Task: give the experimental result for InAs.
Answer: hole mass 0.4 m_e

Task: give the experimental result for C (Fd-3m, 1e+16 carriers per cm³, diamond, type IIb, p-type, 300 K).
Answer: hole mass 1.1 m_e

Task: give the experimental result for CdSe (P63mc, wurtzite, transverse).
Answer: hole mass 0.45 m_e

Q: What hole mass has been measured for InSb (along heavy [111])?
A: 0.45 m_e.